Experimental results

Na2RbP3O9 (margarosanite type) by measurement -> unit cell a = 7.01 Å, b = 9.542 Å, c = 6.783 Å
CoAl0.2Fe1.8O4 (Fd-3m, powder, cubic spinel, 298 K) by measurement -> unit cell a = 8.378 Å
AlB12 (modification II, tetragonal) by measurement -> unit cell c = 14.3 Å
BeSe (F-43m, sphalerite, 298 K) by measurement -> unit cell a = 5.139 Å
MnO2 (Fd-3m, high-temperature cubic) by measurement -> unit cell a = 8.036 Å
Mg3As2 (cubic) by measurement -> unit cell a = 12.33 Å
Be (β, cI2, phase stable above 1250 C) by measurement -> unit cell a = 2.551 Å
CsC60 (orthorhombic polymer) by measurement -> unit cell a = 9.1 Å, b = 10.22 Å, c = 14.17 Å
Ca2Gd3(SiO4)2(PO4)O (apatite) by measurement -> unit cell a = 9.38 Å, c = 6.88 Å
Cs4Sn2Te7 (monoclinic) by measurement -> unit cell a = 16.491 Å, b = 7.86 Å, c = 19.036 Å
PbNb2O6 (orthorhombic, 298 K) by measurement -> unit cell a = 17.51 Å, b = 17.82 Å
NdB6 (cubic, CsCl type) by measurement -> unit cell a = 4.126 Å
Nb0.247Ti0.75 (Im-3m, β (bcc)) by measurement -> unit cell a = 3.28 Å
Dy2Ru2O7 (Fd-3m, pyrochlore) by measurement -> unit cell a = 10.175 Å
Cr2F5 (monoclinic, 298 K) by measurement -> unit cell b = 7.54 Å
YBa2Cu3O6.72 (orthorhombic, as grown under 1 atm O2) by measurement -> unit cell a = 3.824 Å, b = 3.887 Å, c = 11.657 Å